Measured properties

When ZnO (298 K) is measured, the electron mass is 0.24 m_e. Researchers measured AlSb and found that its electron mass is 0.3 m_e. When Ge (longitudinal, 120 K) is measured, the electron mass is 1.59 m_e. When GaP (n-type, cyclotron mass, B along [110]) is measured, the electron mass is 0.35 m_e. When GaP (n-type, cyclotron mass, B along [111]) is measured, the electron mass is 0.393 m_e. Researchers measured Si (diamond, longitudinal) and found that its electron mass is 0.92 m_e. When GaP (F-43m, zinc blende, conduction band minimum at X) is measured, the electron mass is 0.35 m_e. When Ge (Fd-3m, diamond, longitudinal) is measured, the electron mass is 1.58 m_e. Researchers measured CdS (P63mc, wurtzite) and found that its electron mass is 0.15 m_e. When HgS0.3Se0.7 (n-type, 4 to 6e17 cm-3 at 77 K) is measured, the electron mass is 0.021 m_e. When SnO2 (film, 1.2e+20 carriers per cm³, F-doped, optical mass, 298 K) is measured, the electron mass is 0.26 m_e. When In2O3 (cubic) is measured, the electron mass is 0.3 m_e. Researchers measured AlSb (cubic, transverse) and found that its electron mass is 0.23 m_e. Researchers measured Ge (density-of-states, per valley, indirect minimum) and found that its electron mass is 0.22 m_e. When InSb (isotropic, band edge, 4 K) is measured, the electron mass is 0.014 m_e. Researchers measured Si (Fd-3m, diamond, transverse, 300 K) and found that its electron mass is 0.19 m_e. Researchers measured Ag2S (β, cubic) and found that its electron mass is 0.24 m_e. When Hg0.81Cd0.19Te (4e+14 carriers per cm³, band-edge cyclotron mass, n-type, 4.2 K) is measured, the electron mass is 0.006 m_e. Researchers measured In0.53Ga0.47As and found that its electron mass is 0.038 m_e. Researchers measured HgTe (F-43m, zincblende) and found that its electron mass is 0.026 m_e. Researchers measured Ge (transverse, 4 K) and found that its electron mass is 0.0815 m_e. Researchers measured HgTe (conduction-band minimum at Gamma8) and found that its electron mass is 0.031 m_e. When In0.53Ga0.47As (density-of-states) is measured, the electron mass is 0.045 m_e. When GaAs (band mass without polaron enhancement) is measured, the electron mass is 0.067 m_e. When Ti0.99Nb0.01O2 (I41/amd, film, anatase, Drude fit, degenerately Nb-doped, epitaxial (012) film, along a) is measured, the electron mass is 0.5 m_e. When Ge (8.1e+17 carriers per cm³, n-type, Sb-doped, cyclotron mass at Fermi level, transverse, 1.6 to 35 K) is measured, the electron mass is 0.07 m_e. When TlTe (I4/mcm, tetragonal, density-of-states) is measured, the electron mass is 0.03 m_e. Researchers measured InSb (20 K) and found that its electron mass is 0.0145 m_e. When KI (band mass) is measured, the electron mass is 0.4 m_e. Researchers measured AlSb (F-43m, zincblende, transverse) and found that its electron mass is 0.259 m_e. Researchers measured Hg0.8Cd0.2Te (film, tentative assignment to bulk layer, at about 0.5 T, 1.6 K) and found that its electron mass is 0.0055 m_e. Researchers measured AlAs (cubic, X valley, low temperature, transverse) and found that its electron mass is 0.22 m_e.